Y₂C₃ has a bandgap of 0 eV. It is a metal. The bandgap of Y is 0 eV, as it is metallic.